According to lab measurements, Zn3In2S6 (Zn3In2S6 type, tetrahedral site, mixed In and Zn, for (In,Zn)-S) has a bond length of 2.41 Å. According to lab measurements, (NbSe4)3I (P4/mnc, (NbSe4)3I type, tetragonal, short Nb I-Nb I distance along c, for Nb-Nb) has a bond length of 3.06 Å. In the laboratory, Pd3U0.92S4 (Pm-3n, Pt-bronze type, for Pd-S) shows a bond length of 2.347 Å. In the laboratory, AgNpO2(SeO3) (β, Np(1) neptunyl bond, for Np-O) shows a bond length of 1.867 Å. In the laboratory, NaNO2 (for N-O, 418 K) shows a bond length of 1.237 Å. According to lab measurements, Ni (amorphous, film, for Ni-Ni) has a bond length of 2.55 Å. According to lab measurements, NiO (Fm-3m, rock-salt, for Ni-O) has a bond length of 2.09 Å. In the laboratory, ICl (P21/c, alpha, I(2)-Cl(2) within molecule, for I-Cl) shows a bond length of 2.37 Å. In the laboratory, BeI2 (for Be-I) shows a bond length of 2.417 Å. In the laboratory, KBr (for K-Br, 673 K) shows a bond length of 3.34 Å. According to lab measurements, Mg3(Ce(NO3)6)2(H2O)24 (to O(1') of one bidentate nitrate, for Ce-O) has a bond length of 2.616 Å. In the laboratory, ZnS (F-43m, zincblende, for Zn-S, 298 K) shows a bond length of 2.35 Å. According to lab measurements, Eu5Sn3S12 (Pmc21, shortest bond at Eu(5) site, for Eu-S) has a bond length of 2.809 Å. In the laboratory, CsWCl6 (C2/c, for W-Cl) shows a bond length of 2.33 Å. In the laboratory, Sr (hexagonal, for Sr-Sr) shows a bond length of 4.32 Å. In the laboratory, RbI (Fm-3m, rock salt, for Rb-I) shows a bond length of 3.67 Å. In the laboratory, BaCO3 (Pnma, witherite, average, for C-O) shows a bond length of 1.287 Å. According to lab measurements, KCs2MnF6 (I4/mmm, powder, two long bonds of Jahn-Teller distorted octahedron, for Mn-F) has a bond length of 2.07 Å. According to lab measurements, H2O (ice Ic, average hydrogen-bond length, for O-O, 110 K) has a bond length of 2.75 Å. According to lab measurements, Mn2P2O7 (C2/m, thortveitite type, mean over six-coordinated metal site, for Mn-O, 298 K) has a bond length of 2.2 Å. In the laboratory, FeCuCr4S8 (F-43m, powder, spinel, tetrahedral site, ordered cations, for Cu-S) shows a bond length of 2.178 Å. In the laboratory, Nd2O3 (for Nd-O) shows a bond length of 2.38 Å. In the laboratory, CuAl(AsO4)O (urusovite, shortest of five Cu-O distances in CuO5 pyramid, for Cu-O, 300 K) shows a bond length of 1.96 Å. In the laboratory, LiNH2 (I-4, tetragonal, second of two inequivalent N-H bonds, for N-H, 298 K) shows a bond length of 0.942 Å. In the laboratory, Nb5Si3 (I4/mcm, Cr5B3 type, shortest Nb-Nb distance, calculated from measured lattice parameters, for Nb-Nb) shows a bond length of 2.84 Å. In the laboratory, K2Zn(SO4)2(H2O)6 (P21/c, Tutton's salt, shortest of three distances, for Zn-O) shows a bond length of 2.03 Å. In the laboratory, NaAlSi3O8 (high albite (feldspar), mean of 4 bonds, T1m site, for (Al0.25Si0.75)-O) shows a bond length of 1.642 Å. In the laboratory, B(OH)3 (P-1, sassolite, O2-H2 bond, H located by x-rays, for O-H) shows a bond length of 0.83 Å. In the laboratory, Na4Sn3F10 (mean over 4-coordinate Sn(II), for Sn-F) shows a bond length of 2.17 Å. According to lab measurements, CaAl2Si2O8 (P-1, anorthite, mean of T1ooo site, for Si-O) has a bond length of 1.613 Å. According to lab measurements, YVO4 (I41/amd, for V-O) has a bond length of 1.717 Å. In the laboratory, Mg (average Mg-Mg distance in the metal, for Mg-Mg) shows a bond length of 3.203 Å.